{"formula": "Fe (γ, for S, 1208 to 1298 K)", "source": "experimental", "activation energy of diffusion [eV]": 2.1682}
{"formula": "Au (for Au)", "source": "experimental", "activation energy of diffusion [eV]": 1.9021}
{"formula": "Zr (β, for C, 1373 to 1873 K)", "source": "experimental", "activation energy of diffusion [eV]": 1.4831}
{"formula": "VC0.87 (for C)", "source": "experimental", "activation energy of diffusion [eV]": 2.9054}
{"formula": "GaAs (for Mg)", "source": "experimental", "activation energy of diffusion [eV]": 2.7}
{"formula": "CdTe (for O, 923 to 1173 K)", "source": "experimental", "activation energy of diffusion [eV]": 0.29}
{"formula": "SiO2 (amorphous, for B)", "source": "experimental", "activation energy of diffusion [eV]": 4.06}
{"formula": "InP (furnace anneal, Zn vapor source, for Zn, 673 to 873 K)", "source": "experimental", "activation energy of diffusion [eV]": 1.32}